- ThGeO4 (I41/a, scheelite (α)): unit cell (experimental) c = 11.53 Å
- SrF2 (Fm-3m, fluorite type): unit cell (experimental) a = 5.78 Å
- NbN (δ', hexagonal): unit cell (experimental) a = 2.96 Å, c = 5.54 Å
- Cu3(OH)2(CO3)2 (azurite): unit cell (experimental) a = 5.01 Å, b = 5.85 Å, c = 10.35 Å
- Pb3Bi2S6 (lillianite, orthorhombic, natural mineral): unit cell (experimental) b = 20.66 Å
- ScB12 (I4/mmm, powder, tetragonal): unit cell (experimental) a = 5.23 Å, c = 7.36 Å
- In6S7 (monoclinic): unit cell (experimental) a = 9.09 Å, b = 3.89 Å, c = 17.7 Å
- CsPbI3 (orthorhombic perovskite): unit cell (experimental) a = 8.86 Å
- Tl4SnTe3 (tetragonal): unit cell (experimental) c = 13.01 Å
- NiAs3 (chloanthite (Ni-skutterudite)): unit cell (experimental) a = 8.28 Å
- K3Dy(PO4)2 (296 K): unit cell (experimental) a = 7.4 Å, b = 5.61 Å, c = 9.39 Å
- LiGaGe2Se6 (orthorhombic): unit cell (experimental) a = 12.59 Å, b = 23.75 Å, c = 7.13 Å